In the laboratory, Eu3(SiO4)O (I-4c2, shortest Eu(2)-O(2) distance, for Eu-O) shows a bond length of 2.47 Å. According to lab measurements, V4O7 (Magnéli, insulating phase, V1-V3 sites, insulating phase, for V-V, 120 K) has a bond length of 3.03 Å.